## MgF2 (mean M-X distance, for Mg-F)
Measured results
bond length: 2 Å

## KICl4(H2O) (shortest of four unequal bonds in ICl4- ion, for I-Cl)
Measured results
bond length: 2.4 Å

## La3.6Ba2.4Cu2O10 (P4/mbm, powder, tetragonal, for Cu-O)
Measured results
bond length: 1.9 Å

## Ag2O (for Ag-O)
Measured results
bond length: 2.1 Å

## Ca2B6O11(H2O)5 (colemanite, phase I, hydroxyl O(6)-H(63), for O-H, 296 K)
Measured results
bond length: 1 Å

## Na2UCl6 (for U-Cl)
Measured results
bond length: 2.6 Å

## PdBr2 (four-coordinate metal, for Pd-Br)
Measured results
bond length: 2.5 Å

## EuCu2Si2 (I4/mmm, ThCr2Si2 type, for Cu-Si)
Measured results
bond length: 2.4 Å

## Te (trigonal, for Te-Te)
Measured results
bond length: 2.8 Å

## Zn3(VO4)2(H2O)3 (P-6, for V-O)
Measured results
bond length: 1.7 Å

## YPtSb (F-43m, MgAgAs type, for Y-Pt)
Measured results
bond length: 2.8 Å

## Ti (for Ti-Ti)
Measured results
bond length: 2.9 Å